Reported measurements

- Ta2C (α, hexagonal, 298 K): standard entropy (lab-measured) 81.6 J/(mol K)
- Cu2O (Cu2O type, 298 K): standard entropy (lab-measured) 93.09 J/(mol K)
- Fe (298 K): standard entropy (lab-measured) 27 J/(mol K)
- NiSi (298 K): standard entropy (lab-measured) 44.4 J/(mol K)
- Fe0.942O (wustite): standard entropy (lab-measured) 57.49 J/(mol K)
- SiS2 (298 K): standard entropy (lab-measured) 80.3 J/(mol K)
- MgI2 (298 K): standard entropy (lab-measured) 130 J/(mol K)
- Ce2O3 (hexagonal, α, 298.15 K): standard entropy (lab-measured) 150.62 J/(mol K)
- SrO (298.15 K): standard entropy (lab-measured) 54.5 J/(mol K)
- HgS (black, 298 K): standard entropy (lab-measured) 88.75 J/(mol K)
- SrCl2(H2O)2: standard entropy (lab-measured) 218 J/(mol K)
- PuF4 (298 K): standard entropy (lab-measured) 147.25 J/(mol K)
- MnSe (α, heat capacity extrapolated below 54 K, 298.15 K): standard entropy (lab-measured) 90.8 J/(mol K)
- Na (298 K): standard entropy (lab-measured) 51.3 J/(mol K)
- MnBr2 (P-3m1, 298 K): standard entropy (lab-measured) 138 J/(mol K)
- ZrMo2O8 (cubic, small chemical and phase impurities present, 298.15 K): standard entropy (lab-measured) 254.3 J/(mol K)
- BaCl2 (orthorhombic): standard entropy (lab-measured) 124 J/(mol K)
- MgTe (298 K): standard entropy (lab-measured) 74.5 J/(mol K)
- Cr2O3 (trigonal): standard entropy (lab-measured) 81 J/(mol K)
- HgI2 (298 K): standard entropy (lab-measured) 181.3 J/(mol K)
- NiAl2O4 (298 K): standard entropy (lab-measured) 98.32 J/(mol K)
- BaCl2 (α, 298 K): standard entropy (lab-measured) 123.6 J/(mol K)
- SrSO4 (Pnma, celestine, 298 K): standard entropy (lab-measured) 121.7 J/(mol K)
- LiH (cubic): standard entropy (lab-measured) 20 J/(mol K)